Values from experiment

When Cu3Pt (disordered, phonon part only, 298 K) is measured, the resistivity is 1.8 μΩ cm.
Researchers measured PuC (approximate, 293 K) and found that its resistivity is 250 μΩ cm.
Researchers measured Fe0.1565Ni0.8435 (300 K) and found that its resistivity is 14.2 μΩ cm.
Researchers measured Ta (bcc, 293 K) and found that its resistivity is 12.4 μΩ cm.
When NiSi2 (film, metal on polysilicon, sintered at 900 C, 300 K) is measured, the resistivity is 50 μΩ cm.
When Ag (293 K) is measured, the resistivity is 1.6393 μΩ cm.
Researchers measured Y2C3 and found that its resistivity is 446 μΩ cm.
Researchers measured Pt (printed as electrical conductivity) and found that its resistivity is 10.6 μΩ cm.